Reported measurements

composition & method & refractive index \\
\hline
Fe3(PO4)2(H2O)8 (at 589 nm, vivianite, mean index) & experiment & 1.6 \\
Y2(MoO4)3 (at 589 nm) & experiment & 2 \\
Al4(PO4)3(OH)3(H2O)9 (at 589 nm, vantasselite, middle principal value) & experiment & 1.6 \\
Yb0.08Y0.92Al3(BO3)4 (at 656.28 nm, 8 at.% Yb on Y site, along c) & experiment & 1.7 \\
KMgCl3(H2O)6 (Pnna, at 589 nm, carnallite, least principal value) & experiment & 1.5 \\
ZrSiO4 (at 589 nm) & experiment & 2 \\
Na0.33Al1.67Mg0.33Si4O10(OH)2(H2O)4 (at 589 nm, montmorillonite, middle principal value) & experiment & 1.5 \\
Fe2O3 (at 589 nm, hematite) & experiment & 3.2 \\
Hf (at 590 nm, in the basal plane) & experiment & 3.4 \\
Y3Al5O12 (Ia-3d, Ce-doped laser host) & experiment & 1.8 \\
TiO2 (P42/mnm, powder, rutile, average over orientations) & experiment & 2.8 \\
SiO2 (amorphous, at 213.86 nm, vitreous silica, 298 K) & experiment & 1.5 \\
KAlSiO4 (at 589 nm, kalsilite, natural mineral, 2.1% Na2O, 1.6% Fe2O3, along c) & experiment & 1.5 \\
Cu0.5Co0.5Fe2O4 (ceramic, averaged over 0.2 to 1 THz, copper-rich regions between grains) & experiment & 3.6 \\
CdSe (film, at 2000 nm) & experiment & 2.5 \\
ZnMnFe2Fe(OH)2(H2O)7(PO4)3(H2O)2 (at 589 nm, schoonerite, least principal value) & experiment & 1.6 \\